Measured properties

Measurements on NiFe2O4 (Fd-3m, spinel, from saturation magnetization at 0 K, 0 K) yield a saturation moment per atom of 0.33 μB.
Measurements on BaZnFe17O27 (W-type hexaferrite, 0 K) yield a saturation moment per atom of 0.67 μB.
Measurements on Mn0.455Mg0.700Fe1.845O3.9952 (ceramic, extrapolated to 0 K from 77-293 K, 0 K) yield a saturation moment per atom of 0.34 μB.
Measurements on CeRh3B2 yield a saturation moment per atom of 0.062 μB.
By experiment, one obtains for Gd3Fe5O12 (Ia-3d, garnet) a saturation moment per atom of 0.8 μB.
Measurements on Sr2FeMoO6 (double perovskite, bulk, reduced by Fe/Mo anti-site disorder) yield a saturation moment per atom of 0.31 μB.
Measurements on La0.7Pb0.3MnO3 (extrapolated to 0 K, 0 K) yield a saturation moment per atom of 0.58 μB.
Measurements on ErOs2 yield a saturation moment per atom of 1.8 μB.
Measurements on CeFe10SiC0.5 (I41/amd, powder, filled BaCd11 type, 4.2 K) yield a saturation moment per atom of 1.1 μB.
Measurements on Eu3Fe5O12 (Ia-3d, garnet, 0 K) yield a saturation moment per atom of 0.14 μB.
Measurements on FeCo2O4 (spinel) yield a saturation moment per atom of 0.14 μB.
Measurements on HoAl2 (Fd-3m, C15) yield a saturation moment per atom of 3 μB.